Values from experiment

Sb (rhombohedral, 293 K) by measurement -> heat capacity 25.1 J/(mol K)
V (293 K) by measurement -> heat capacity 26.5 J/(mol K)
Na (293 K) by measurement -> heat capacity 29 J/(mol K)
Ti (α, 288 K) by measurement -> heat capacity 24.99 J/(mol K)
HfC (298.15 K) by measurement -> heat capacity 34.4 J/(mol K)
CrF2 (P21/c, 298 K) by measurement -> heat capacity 64.8 J/(mol K)
CuFeS2 (chalcopyrite, mean over range, 292 to 323 K) by measurement -> heat capacity 100 J/(mol K)
RbF (Fm-3m, B1, 298.15 K) by measurement -> heat capacity 50.5 J/(mol K)
NiCl2 (298 K) by measurement -> heat capacity 77.82 J/(mol K)
Ba by measurement -> heat capacity 26.35 J/(mol K)
Sr (298.15 K) by measurement -> heat capacity 25.15 J/(mol K)
BAs (298.15 K) by measurement -> heat capacity 32.382 J/(mol K)
As2O3 by measurement -> heat capacity 95.65 J/(mol K)
Ca12Al14O33 (298 K) by measurement -> heat capacity 1084.8 J/(mol K)
Fe by measurement -> heat capacity 26.3 J/(mol K)
Au (291.3 K) by measurement -> heat capacity 25.53 J/(mol K)
Ca (α, 298.15 K) by measurement -> heat capacity 25.31 J/(mol K)
Pb (293 K) by measurement -> heat capacity 26.79 J/(mol K)
SiO2 (quartz, nominal value of certified reference material, 293 K) by measurement -> heat capacity 45 J/(mol K)
Dy (hcp) by measurement -> heat capacity 27.6 J/(mol K)
Na2O2 (298 K) by measurement -> heat capacity 90.89 J/(mol K)
LiI (298.15 K) by measurement -> heat capacity 50.28 J/(mol K)
K (295 to 329 K) by measurement -> heat capacity 31.43 J/(mol K)
Au (specific heat relative to water = 1, historical 1819 measurement) by measurement -> heat capacity 24.6 J/(mol K)
PbSeO4 (298.15 K) by measurement -> heat capacity 104 J/(mol K)
Al2O3 (R-3c, sapphire, 310 K) by measurement -> heat capacity 74 J/(mol K)
MgCl2(H2O)6 (solid) by measurement -> heat capacity 349 J/(mol K)
K2SeO4 (298.15 K) by measurement -> heat capacity 142.64 J/(mol K)
Mg2SiO4 (forsterite (olivine)) by measurement -> heat capacity 118 J/(mol K)
Fe (1858 data) by measurement -> heat capacity 26.59 J/(mol K)
CdS by measurement -> heat capacity 47.38 J/(mol K)
MnO (298 K) by measurement -> heat capacity 44.1 J/(mol K)